| Crystal | Energy gap (eV) |
|---|---|
| Ni3Sn4 | 0 |
| Ni3ZnN | 0 |